- CdS (at 10600 nm, hexagonal, r33): Pockels coefficient (measured) 2.8 pm/V
- LiNbO3 (at 633 nm, r13, high frequency (radio frequency or higher)): Pockels coefficient (measured) 8.6 pm/V
- KH2PO4 (at 633 nm, r63, unclamped): Pockels coefficient (measured) -11 pm/V
- KH2PO4 (I-42d, tetragonal, r63, unclamped): Pockels coefficient (measured) -10 pm/V
- HIO3 (at 633 nm, α, r52, clamped): Pockels coefficient (measured) 2.6 pm/V
- CdTe (at 3390 nm, r41, unclamped): Pockels coefficient (measured) 6.8 pm/V
- LiNbO3 (R3c, r51, clamped, congruent composition): Pockels coefficient (measured) 28 pm/V
- LiNbO3 (at 633 nm, r13, clamped and unclamped equal, absolute value, congruent, doped 1 mol% ZrO2): Pockels coefficient (measured) 8 pm/V
- BaTiO3 (tetragonal, r51): Pockels coefficient (measured) 820 pm/V
- ZnS (cubic (-43m), r41, low frequency): Pockels coefficient (measured) 2.1 pm/V
- KH2PO4 (at 633 nm, r63): Pockels coefficient (measured) 10 pm/V
- GaAs (at 1060 nm, r41, clamped, derived from Raman efficiencies): Pockels coefficient (measured) 1.5 pm/V
- LiNbO3 (at 633 nm, r33, unclamped): Pockels coefficient (measured) 31 pm/V
- GaAs (at 10600 nm, r41, unclamped (low frequency)): Pockels coefficient (measured) 1.6 pm/V
- LiTaO3 (at 632.8 nm, r33, unclamped, congruent Li/Ta=0.946): Pockels coefficient (measured) 30 pm/V
- InP (at 1350 nm, r41): Pockels coefficient (measured) 1.3 pm/V
- Ba0.7Sr0.3TiO3 (film, linear coefficient r, field decreasing): Pockels coefficient (measured) 230 pm/V
- KNbO3 (at 632.8 nm, r13, unclamped, 298 K): Pockels coefficient (measured) 34 pm/V
- LiNbO3 (at 633 nm, r51, high frequency (radio frequency or higher)): Pockels coefficient (measured) 28 pm/V
- NH4H2PO4 (at 633 nm, tetragonal, r41, unclamped): Pockels coefficient (measured) 23 pm/V
- ZnTe (longitudinal effect): Pockels coefficient (measured) 4.3 pm/V
- CdTe (at 10000 nm, r41): Pockels coefficient (measured) 6.8 pm/V
- Ba2NaNb5O15 (at 632.8 nm, r13, unclamped): Pockels coefficient (measured) 18 pm/V
- GaP (at 560 nm, cubic (-43m), r41): Pockels coefficient (measured) -1.1 pm/V